When ZnS (α) is measured, the static permittivity is 8.3. When LiNbO3 (along 163° rotated Y) is measured, the static permittivity is 42.9. Researchers measured PbBr2 (radio-frequency, at wavelength 130.4 (unit not stated)) and found that its static permittivity is 43.7. Researchers measured La2ZnTiO6 (ceramic, microwave, sol-gel) and found that its static permittivity is 28.3. Researchers measured K0.45Sr0.55La0.03Nb1.64O4.92 (tetragonal tungsten bronze, nominal melt composition, along c, 298 K) and found that its static permittivity is 380. Researchers measured Ag3AsS3 (R3c, proustite, constant stress, along a) and found that its static permittivity is 21.5. When Ba4(Sm0.85Pr0.15)9.333Ti18O54 (ceramic, orthorhombic tungsten bronze, at microwave frequency) is measured, the static permittivity is 80.5. Researchers measured KH2AsO4 (constant stress (unclamped), along a) and found that its static permittivity is 53.7. When Ta2O5 (film, anodised film, typical value) is measured, the static permittivity is 27. Researchers measured Li2B4O7 (SAW substrate) and found that its static permittivity is 8.2. Researchers measured Sr(Nd0.5Nb0.5)O3 (ceramic, at 8.1 GHz) and found that its static permittivity is 29.7. Researchers measured Ca5(PO4)3(OH) (ceramic, hydroxyapatite, at 1 kHz, 308 K) and found that its static permittivity is 17. When SrBi2Nb2O9 (ceramic, small-signal, approximate, 298 K) is measured, the static permittivity is 190. When PbTiO3 (tetragonal, along polar axis, 300 K) is measured, the static permittivity is 120. Researchers measured LaSrGaO4 (at 10 GHz, 300 K) and found that its static permittivity is 22. Researchers measured Al2O3 (amorphous, film, anodic oxide) and found that its static permittivity is 8. Researchers measured Eu2O3 (at 0.5 to 1.5 MHz, 293 K) and found that its static permittivity is 10.2. When NH4H2AsO4 (KH2PO4 type, clamped (constant strain), along a) is measured, the static permittivity is 74. When MgO (Fm-3m, cubic NaCl type) is measured, the static permittivity is 10. Researchers measured Lu2O3 (film, ALD film, amorphous to partly crystallised bixbyite) and found that its static permittivity is 11. When Pb0.48Ca0.52Fe0.5Nb0.5O3 (ceramic, perovskite, microwave frequency, 2.2 mol% CeO2 added) is measured, the static permittivity is 94. When Ba3Zn0.3Co0.7Nb2O9 (ceramic, perovskite, microwave frequency) is measured, the static permittivity is 34.5. Researchers measured BN (film, plasma deposited) and found that its static permittivity is 6.5. When CaCO3 (aragonite, natural crystal, Herrengrund, newer method, along b) is measured, the static permittivity is 7.68. When PrTiNbO6 (ceramic, at 4.85 GHz) is measured, the static permittivity is 53. When Pb3MgNb2O9 (film, perovskite, sol-gel film, relaxor) is measured, the static permittivity is 1800. Researchers measured Sr2Bi4Ti5O18 (ceramic, hot-forged, grain-oriented (F about 1), field parallel to forging axis, 298 K) and found that its static permittivity is 84. When Sr6Ce2Ti9O28 (ceramic, microwave frequency) is measured, the static permittivity is 150. Researchers measured H2 (solid, solid parahydrogen at the triple point) and found that its static permittivity is 1.2849. Researchers measured Li2.081Ti0.676Nb0.243O3 (ceramic, monoclinic, microwave frequency, sintered at 1100 C) and found that its static permittivity is 20. When PbS (low frequency, 300 K) is measured, the static permittivity is 172. Researchers measured Ca(Li0.3333Nb0.6667)0.8Ti0.2O3 (ceramic, perovskite, microwave frequency, oxygen-deficient (O3-delta), sintered at 1150 C) and found that its static permittivity is 39.